Measured properties

SnO2 (film, tetragonal, F-doped, spray pyrolysis) by measurement -> unit cell a = 4.75 Å
Ni5.45GeTe2 (tetragonal) by measurement -> unit cell c = 19.027 Å
V3Al (Pm-3n, A15) by measurement -> unit cell a = 4.829 Å
Bi2Sr2CaCu2O8 (film, excess oxygen, annealed at 1000 hPa O2, 600 C) by measurement -> unit cell c = 30.78 Å
HgNi (P4/mmm, AuCu (L1_0) type) by measurement -> unit cell a = 4.22 Å, c = 3.14 Å
BaTiSi3O9 (benitoite) by measurement -> unit cell a = 6.641 Å, c = 9.76 Å
TiS1.5Te0.5 (P-3m1, CdI2 type) by measurement -> unit cell a = 3.501 Å, c = 5.961 Å
KMnGd3F12 (tetragonal) by measurement -> unit cell a = 8.101 Å, c = 11.534 Å
SrNa0.25Ta0.75O3 (perovskite, pseudocubic subcell, cube root of volume per formula unit) by measurement -> unit cell a = 4.055 Å
Cs2MnCl6 (Fm-3m, powder, K2PtCl6 type) by measurement -> unit cell a = 10.17 Å
Mn3O3.901 (hausmannite (tetragonally distorted spinel), face-centred spinel-type cell, oxygen-deficient, 298 K) by measurement -> unit cell a = 8.15 Å, c = 9.463 Å
CaLa0.25Y0.75MnTiO6 (distorted perovskite, pseudocell referred to perovskite subcell, a = c; sample contains some Y2O3, 298 K) by measurement -> unit cell a = 3.85 Å, b = 3.8 Å, c = 3.85 Å
Mg2Ni (hexagonal) by measurement -> unit cell a = 5.19 Å, c = 13.22 Å
Na2Ca(CO3)2 (P63/mmc, zemkorite) by measurement -> unit cell a = 10.06 Å, c = 12.72 Å
Cd3N2 (Ia-3, D5_3 (bixbyite type)) by measurement -> unit cell a = 10.79 Å
Th0.98U0.02O2 (powder, 2 wt% UO2, 298 K) by measurement -> unit cell a = 5.591 Å